YbCrO3 (orthorhombic perovskite, for Cr) | measured | ordered moment 2.8 μB
DyCrO3 (Pnma, for Cr, 1.5 K) | measured | ordered moment 2.76 μB